Experimental results

Experiment gives Ba0.6Sr0.4ZrO3 (ceramic, at 1.6 kHz, 293 K) a static permittivity of 38.2.

Experiment gives PbCO3 (cerussite, at 75 cm wavelength (400 MHz), along b) a static permittivity of 23.2.

Experiments find that Ba2NaNb5O15 (unclamped, eps11, along a) has a static permittivity of 238.

Experiment gives H2O (ice Ih, 193.15 K) a static permittivity of 136.6.

Experiment gives LiF (Fm-3m, NaCl structure, 75 K) a static permittivity of 8.57.

Experiment gives Ca4.38Ni0.62Nb2TiO12 (ceramic, at 4 GHz) a static permittivity of 42.

Experiment gives KCl (at 5 K or lower, 5 K) a static permittivity of 4.49.

Experiments find that Ba2NaNb5O15 (along b) has a static permittivity of 227.

Experiment gives (CaTiO3)0.67(NdAlO3)0.33 (ceramic, perovskite, at microwave frequency) a static permittivity of 42.

Experiments find that BaFe12O19 (ceramic, M-type hexaferrite, 6.5% porous, sintered with 3 wt% Bi2O3) has a static permittivity of 11.8.

Experiment gives BaTiO3 (tetragonal, clamped, in the basal plane) a static permittivity of 2300.

Experiments find that FeO (at 100 MHz, 288 K) has a static permittivity of 14.2.

Experiments find that NH4H2PO4 (along c, 298 K) has a static permittivity of 14.5.

Experiments find that Li0.774Zr0.057NbO3 (ceramic, microwave frequency) has a static permittivity of 30.9.

Experiment gives PbBi2Nb2O9 (ceramic, small-signal, approximate, 298 K) a static permittivity of 170.

Experiment gives CdGeAs2 (amorphous) a static permittivity of 18.2.